Q: What unit cell has been measured for NdCo3H2 (R-3m, powder, PuNi3 type)?
A: c = 27.37 Å.

Task: give the experimental result for LaIr1.4Sn4.6 (cubic, approximate composition).
Answer: unit cell a = 9.78 Å

Q: What unit cell has been measured for Ca5La5(SiO4)6OH (apatite, fired in air, OH content disputed)?
A: a = 9.63 Å, c = 7.12 Å.

Q: What unit cell has been measured for HgBa2Ca2Cu3O8 (P4/mmm, HBCCO-1223, partly Tl-substituted, excess oxygen, 298 K)?
A: a = 3.85 Å, c = 15.82 Å.

Task: give the experimental result for Bi3Rh (orthorhombic, NiBi3 type).
Answer: unit cell a = 11.52 Å, b = 9.03 Å, c = 4.24 Å

Task: give the experimental result for Fe2CrO4 (Fd-3m, spinel, 293 K).
Answer: unit cell a = 8.4 Å

Task: give the experimental result for Mn (delta).
Answer: unit cell a = 3.08 Å

Task: give the experimental result for (H3O)RbCu6Ge2S8 (tetragonal).
Answer: unit cell a = 10.43 Å, c = 3.69 Å